Values from experiment

## BiZn0.5Ti0.5O3 (tetragonal perovskite)
Measured results
unit cell: a = 3.82 Å, c = 4.63 Å

## MnFe2O4 (Fd-3m, spinel, quenched after annealing at 1210 °C, 298 K)
Measured results
unit cell: a = 8.51 Å

## Li0.52Zn0.2Ti0.2V0.02Fe2.06O4 (ceramic, spinel)
Measured results
unit cell: a = 8.36 Å

## TmCu2Ge2 (I4/mmm, CeAl2Ga2 type)
Measured results
unit cell: a = 3.99 Å, c = 10.31 Å

## K3In2As3 (orthorhombic)
Measured results
unit cell: a = 19.67 Å, b = 6.78 Å, c = 14.87 Å

## TmH0.08 (300 K)
Measured results
unit cell: a = 3.55 Å, c = 5.58 Å

## Na3Fe(PO4)(CO3) (bonshtedtite)
Measured results
unit cell: a = 8.92 Å, b = 6.63 Å, c = 5.15 Å

## KFe11O17 (P63/mmc, KFe11O17 type)
Measured results
unit cell: a = 5.93 Å, c = 23.73 Å